Values from experiment

compound, source, piezoelectric coefficient d33 [pC/N]
"Na0.5K0.5NbO3 (ceramic, poled, 298 K)", lab-measured, 127
Ba0.7Bi0.15Na0.15TiO3 (ceramic), lab-measured, 26
"(Bi0.5Na0.5)0.94Ba0.06TiO3 (film, effective d33 of substrate-clamped film, non-textured, sol-gel)", lab-measured, 26
"AlN (P63mc, wurtzite, along c)", lab-measured, 6
LiTaO3, lab-measured, 9.2
AlN (film), lab-measured, 6
"Ba0.95Ca0.05Ti0.95Zr0.02Sn0.03O3 (ceramic, mixed orthorhombic and tetragonal)", lab-measured, 350
K0.5Na0.5Nb0.7Ta0.3O3 (ceramic), lab-measured, 205
"Ba0.95Ca0.05TiO3 (ceramic, composition converted from 97:3 by mass)", lab-measured, 135
Li0.08(Na0.48K0.48)0.92NbO3 (ceramic), lab-measured, 226
"Pb(Zr0.4Ti0.4Zn0.02613Ni0.00653Li0.0105Mn0.02Nb0.12315Sb0.01368)O3 (ceramic, sintered 1200 C)", lab-measured, 239
"Ba0.94Ca0.06Ti0.95Zr0.05O3 (ceramic, textured ceramic, 99% texture, orthorhombic-dominated, along [001])", lab-measured, 755
"NaNbO3 (ceramic, orthorhombic, poled, from molten-salt powder)", lab-measured, 28
"Pb(Mg0.3333Nb0.6667)0.72Ti0.28O3 ([001]-poled, multidomain, effective 4mm symmetry, 298 K)", lab-measured, 1182
"PbNb2O6 (ceramic, poled ceramic)", lab-measured, 80
"BaTiO3 (single domain, converse effect from lattice strain)", lab-measured, 149
"BaTiO3 (ceramic, perovskite, poled ceramic, sample II, 298 K)", lab-measured, 190
Pb(Mn0.3333Nb0.6667)0.07(Ni0.3333Nb0.6667)0.10(Zr0.5Ti0.5)0.83O3 (ceramic), lab-measured, 386
"Pb0.93La0.07(Zr0.6Ti0.4)0.9825O3 (ceramic, poled ceramic, PLZT 7/60/40)", lab-measured, 710
Na0.415K0.085Bi0.5TiO3, lab-measured, 161
"Bi0.47Na0.4512Ag0.0188Ba0.06TiO3 (ceramic, poled ceramic, 298 K)", lab-measured, 162
BaBi4Ti4O15, lab-measured, 24
BaTiO3, lab-measured, 86
"Pb(In0.5Nb0.5)0.24(Mg0.3333Nb0.6667)0.49Ti0.27O3 (perovskite, 3m, single-domain, [111]-poled, 298 K)", lab-measured, 75
"Bi3TiNbO9 (ceramic, hot-pressed)", lab-measured, 15
"Sr0.53Ba0.47Nb2O6 (ceramic, tungsten bronze, textured 82%, RTGG)", lab-measured, 78
"BaTiO3 (ceramic, made by oxalate co-precipitation, 298 K)", lab-measured, 260
BaTiO3 (298 K), lab-measured, 83.4
"Bi0.5Na0.5TiO3 (ceramic, perovskite, approximate value, pure unmodified ceramic)", lab-measured, 100
"Na0.45K0.025Bi0.475Ba0.05TiO3 (ceramic, made with BaTiO3 nanowires)", lab-measured, 192
"ZnS (P63mc, wurtzite)", lab-measured, 3.2
Ba0.4(Bi0.5K0.5)0.6TiO3 (ceramic), lab-measured, 60.3